According to lab measurements, NH4ClO4 (at 656 nm, orthorhombic, middle principal value) has a refractive index of 1.4813. According to lab measurements, Ca6Si6O17(OH)2 (P2/c, at 589 nm, xonotlite, greatest principal value) has a refractive index of 1.593. In the laboratory, CuCl2(H2O)2 (at 589 nm, orthorhombic, greatest principal value) shows a refractive index of 1.732. According to lab measurements, Cs2CoCl4 (middle principal value) has a refractive index of 1.579. In the laboratory, H5CuF7(H2O)6 (at 589 nm, middle principal value) shows a refractive index of 1.44. In the laboratory, YAlO3 (Pnma, at 589 nm, doped with about 1 at.% Nd, greatest principal value, 300 K) shows a refractive index of 1.954. In the laboratory, (NH4)2Mg(SO4)2(H2O)6 (P21/c, at 589 nm, boussingaultite, least principal value) shows a refractive index of 1.4716. According to lab measurements, Zn4Si2O7(OH)2(H2O) (at 589 nm, hemimorphite, yellow light, greatest principal value) has a refractive index of 1.635. In the laboratory, LiAlFPO4 (at 589 nm, amblygonite, single listed value) shows a refractive index of 1.6. In the laboratory, SiO2 (at 589 nm, low cristobalite (α), tetragonal, in the basal plane) shows a refractive index of 1.489. According to lab measurements, Fe2(TeO3)2(SO4)(H2O)3 (Pna21, at 589 nm, poughite, greatest principal value) has a refractive index of 1.99. In the laboratory, ZnSe (at 600 nm, CVD material) shows a refractive index of 2.61. In the laboratory, Fe2Al2(UO2)2(PO4)4(SO4)(OH)2(H2O)20 (at 589 nm, coconinoite, least principal value) shows a refractive index of 1.55. According to lab measurements, SiC (P63mc, at 420 nm, α, wurtzite, close to the bandgap wavelength) has a refractive index of 2.7. According to lab measurements, BaSe (long-wavelength limit, n infinity) has a refractive index of 2.146. According to lab measurements, FeOOH (at 589 nm, goethite (α), middle principal value) has a refractive index of 2.394. According to lab measurements, ZrSiO4 (I41/amd, at 589 nm, zircon, typical value, natural undamaged (high) zircon, along c) has a refractive index of 1.984. In the laboratory, CaSiO3 (at 589 nm, parawollastonite, natural, near-ideal composition, least principal value) shows a refractive index of 1.618. In the laboratory, Al4C3 (R-3m, at 700 nm, along c) shows a refractive index of 2.75. In the laboratory, K2Pt(NO2)2I2(H2O)2 (at 589 nm, in the basal plane) shows a refractive index of 1.6527. According to lab measurements, Al2O3 (R-3c, at 550 nm, α, corundum (ruby), ruby, about 0.05% Cr2O3, in the basal plane) has a refractive index of 1.7759. In the laboratory, Bi4Si3O12 (at 632.8 nm) shows a refractive index of 2.05. In the laboratory, AlAs (F-43m, zincblende, 300 K) shows a refractive index of 3.178. According to lab measurements, C (Fd-3m, at 546 nm, diamond) has a refractive index of 2.43. In the laboratory, Fe2(TeO3)2(SO4)(H2O)3 (Pna21, at 589 nm, poughite, middle principal value) shows a refractive index of 1.985. According to lab measurements, K3Na(UO2)(CO3)3(H2O) (P-62c, at 589 nm, grimselite, along c) has a refractive index of 1.48. According to lab measurements, CdSe (at 1000 nm, hexagonal, in the basal plane, 298 K) has a refractive index of 2.5502. According to lab measurements, K2SeO4 (at 589 nm, greatest principal value) has a refractive index of 1.5446. In the laboratory, CaCO3 (R-3c, at 794.8 nm, calcite, relative to air, along c, 288 K) shows a refractive index of 1.4822. According to lab measurements, LiGaO2 (at 620 nm, orthorhombic, along a) has a refractive index of 1.7617. In the laboratory, Ti (at 632.8 nm) shows a refractive index of 3.23. According to lab measurements, MgO (at 589 nm, cubic, 298 K) has a refractive index of 1.736.